Mo (for Cs, 1273 to 1743 K) | experimental | diffusion prefactor D0 8.7e-11 cm²/s
Nb (Im-3m, bcc, dilute tritium, for T) | experimental | diffusion prefactor D0 0.00045 cm²/s
Ni (0-0.9 at.% Ti, for Ti, 1373 to 1573 K) | experimental | diffusion prefactor D0 0.86 cm²/s
Si (interstitial solute, for Li) | experimental | diffusion prefactor D0 0.0022 cm²/s
Pt (fcc, first term of two-exponential fit, for Pt) | experimental | diffusion prefactor D0 0.06 cm²/s
Zr (β, for H) | experimental | diffusion prefactor D0 0.0053 cm²/s
Al3Zr4 (interdiffusion, for Al, 1273 to 1573 K) | experimental | diffusion prefactor D0 160000 cm²/s
Nb (Im-3m, bcc, dilute limit, above 250 K, for H) | experimental | diffusion prefactor D0 0.0005 cm²/s
Ag (fcc, lattice self-diffusion, for Ag) | experimental | diffusion prefactor D0 0.04 cm²/s
Rh0.9W0.1 (β, interdiffusion, for Rh, 1573 to 2073 K) | experimental | diffusion prefactor D0 2.5e-06 cm²/s
Nb (polycrystal, for Co, 1773 to 2373 K) | experimental | diffusion prefactor D0 0.74 cm²/s
MgO (for Ba, 2173 to 2723 K) | experimental | diffusion prefactor D0 0.028 cm²/s
NaCl (Fm-3m, NaCl structure, for Na, 823 to 993 K) | experimental | diffusion prefactor D0 3.1 cm²/s
Ti0.9U0.1 (γ, chemical interdiffusion, for Ti-U, 1223 to 1348 K) | experimental | diffusion prefactor D0 0.0011 cm²/s
Ti (polycrystal, β, higher-energy term of two, for V, 1173 to 1818 K) | experimental | diffusion prefactor D0 1.4 cm²/s
Si (amorphous, film, effective diffusion in hydrogenated amorphous Si, trap-limited, for H, 673 to 853 K) | experimental | diffusion prefactor D0 0.00028 cm²/s
Zr (β, chemical diffusion, for Sn, 1373 to 1573 K) | experimental | diffusion prefactor D0 0.00069 cm²/s
Si (for Fe, 1373 to 1523 K) | experimental | diffusion prefactor D0 0.0062 cm²/s
Fe (Fm-3m, γ (fcc), dilute, for Cr, 1173 to 1673 K) | experimental | diffusion prefactor D0 10.8 cm²/s
Au (fcc, for Au) | experimental | diffusion prefactor D0 0.15 cm²/s
SiC (α, n-type, for Al, 2073 to 2523 K) | experimental | diffusion prefactor D0 0.2 cm²/s
Ag (for Ag, 1023 to 1198 K) | experimental | diffusion prefactor D0 0.53 cm²/s
Si (for Si, 1373 to 1673 K) | experimental | diffusion prefactor D0 560 cm²/s
Ti (Im-3m, β, below about 1200 C, for Mo) | experimental | diffusion prefactor D0 0.0007 cm²/s
Zr (polycrystal, for Zr, 923 to 1100 K) | experimental | diffusion prefactor D0 0.059 cm²/s
Pb0.98Sn0.02 (for Pb) | experimental | diffusion prefactor D0 0.026 cm²/s
InSb (with activation energy 1.35 eV, for Zn) | experimental | diffusion prefactor D0 0.5 cm²/s
UO2 (polycrystal, 3He, implanted, for He) | experimental | diffusion prefactor D0 5e-06 cm²/s
Si (for As, 1373 to 1623 K) | experimental | diffusion prefactor D0 68.6 cm²/s
GaAs (for Be, 973 to 1173 K) | experimental | diffusion prefactor D0 0.655 cm²/s
Fe (α, bcc, for C) | experimental | diffusion prefactor D0 0.004 cm²/s
Na (polycrystal, for Cd, 273 to 363 K) | experimental | diffusion prefactor D0 0.37 cm²/s